Values from experiment

Pb0.8La0.2TiO3 (powder, cubic perovskite, above 130 C, approximate composition) was studied experimentally, and its volume thermal expansion coefficient equals 38.2 10⁻⁶/K.

Al (600 K) was studied experimentally, and its volume thermal expansion coefficient equals 84 10⁻⁶/K.

As measured, Cu (160 K) is found to have a volume thermal expansion coefficient of 41.9 10⁻⁶/K.

As measured, Mg1.76Fe0.24SiO4 (Pnma, olivine, natural sample, 296 to 1333 K) is found to have a volume thermal expansion coefficient of 38.5 10⁻⁶/K.

As measured, Cu (75 K) is found to have a volume thermal expansion coefficient of 22.8 10⁻⁶/K.

CaMoO4 was studied experimentally, and its volume thermal expansion coefficient equals 26.9 10⁻⁶/K.

Ca3Mg(SiO4)2 (merwinite, 1073 K) was studied experimentally, and its volume thermal expansion coefficient equals 42 10⁻⁶/K.

BeCl2 (mean over range, 293 to 423 K) was studied experimentally, and its volume thermal expansion coefficient equals 113 10⁻⁶/K.

As measured, CrO2 (P42/mnm, rutile, 298 K) is found to have a volume thermal expansion coefficient of 22.4 10⁻⁶/K.

As measured, Al2SiO5 (kyanite, 293 to 673 K) is found to have a volume thermal expansion coefficient of 23.5 10⁻⁶/K.

Zr2(WO4)(PO4)2 (60 to 300 K) was studied experimentally, and its volume thermal expansion coefficient equals -14 10⁻⁶/K.

As measured, ZrSiO4 (zircon, 293 K) is found to have a volume thermal expansion coefficient of 9.3 10⁻⁶/K.